Values from experiment

[measured] Gd5Si3.2Sn0.8 (Pnma, polycrystal, Gd5Si4 type orthorhombic, observed just below Curie temperature; minor GdSi-type phase present): magnetic order = ferromagnetic
[measured] Pr0.65Sr0.05Ca0.3MnO3 (Pnma, polycrystal, orthorhombic perovskite, CE-type, charge ordered): magnetic order = antiferromagnetic
[measured] Yb0.88Fe4Sb12 (filled skutterudite, weak ferromagnet): magnetic order = ferromagnetic
[measured] Fe2TiO4 (ulvospinel): magnetic order = antiferromagnetic
[measured] CrAs (Pnma, MnP type): magnetic order = antiferromagnetic
[measured] DyCo2B2 (I4/mmm, ThCr2Si2 type): magnetic order = antiferromagnetic
[measured] DyMo6S8 (zero field): magnetic order = antiferromagnetic
[measured] Ca2LaRuO6 (double perovskite, type I): magnetic order = antiferromagnetic